Experiments find that Nb0.6V0.4 (interdiffusion, smoothed against composition, for Nb-V, 1678 to 2023 K) has a diffusion prefactor D0 of 0.023 cm²/s. Experiments find that Zn60.7Mg30.6Y8.7 (icosahedral quasicrystal, for Zn) has a diffusion prefactor D0 of 33 cm²/s. Experiment gives LiF (for Na) a diffusion prefactor D0 of 41 cm²/s. Experiment gives SiO2 (amorphous, film, P powder source, sealed tube, oxide remained amorphous, for P, 1043 to 1368 K) a diffusion prefactor D0 of 2e-10 cm²/s. Experiments find that Fe (Fm-3m, γ, for O, 1173 to 1573 K) has a diffusion prefactor D0 of 5.75 cm²/s. Experiment gives PbSe (polycrystal, 1e+20 carriers per cm³, volume diffusion, hot-pressed, p-type, doped with 0.5 mol% Na2Se, for Ni) a diffusion prefactor D0 of 1600 cm²/s. Experiment gives Mo0.1Ti0.9 (polycrystal, for U, 1173 to 1673 K) a diffusion prefactor D0 of 1.45 cm²/s. Experiments find that Zr0.9Al0.1 (interdiffusion, for Al, 1373 to 1573 K) has a diffusion prefactor D0 of 0.023 cm²/s. Experiment gives Al2O3 (for Fe, 1173 to 1373 K) a diffusion prefactor D0 of 9.18e-08 cm²/s. Experiment gives Mg2SiO4 (forsterite, for O, along a, 1745 to 2007 K) a diffusion prefactor D0 of 0.0285 cm²/s. Experiment gives CdSe (condition labelled II, undefined, for Cd, 873 to 1173 K) a diffusion prefactor D0 of 0.0412 cm²/s. Experiment gives Fe (Im-3m, bcc, for O) a diffusion prefactor D0 of 0.002 cm²/s. Experiments find that CsCl (for Cs, 630 to 730 K) has a diffusion prefactor D0 of 1.1 cm²/s. Experiments find that ZnO (for Zn, 1123 to 1213 K) has a diffusion prefactor D0 of 3e-09 cm²/s. Experiments find that Ge (effective diffusivity, dissociative mechanism, for Ag) has a diffusion prefactor D0 of 0.000162 cm²/s. Experiments find that SiO2 (quartz, for O, 1273 to 1493 K) has a diffusion prefactor D0 of 3.7e-09 cm²/s. Experiments find that Si (singly positive vacancy component, for Ga) has a diffusion prefactor D0 of 28.5 cm²/s. Experiments find that NaCl (for Rb, 873 to 1019 K) has a diffusion prefactor D0 of 28.5 cm²/s. Experiment gives Si (listed as H2, for H, 1273 to 1473 K) a diffusion prefactor D0 of 0.0094 cm²/s. Experiment gives Nd2O3 (for O, 973 to 1273 K) a diffusion prefactor D0 of 0.00013 cm²/s. Experiment gives NaCl (for Cd, 803 to 928 K) a diffusion prefactor D0 of 0.0039 cm²/s. Experiments find that Li (polycrystal, 92.5% purity, for Zn, 333 to 448 K) has a diffusion prefactor D0 of 0.57 cm²/s. Experiments find that KCl (Bi3+ ion, for Bi, 548 to 673 K) has a diffusion prefactor D0 of 0.0017 cm²/s. Experiments find that Fe0.9885C0.0115 (polycrystal, for Fe, 1273 to 1573 K) has a diffusion prefactor D0 of 0.052 cm²/s.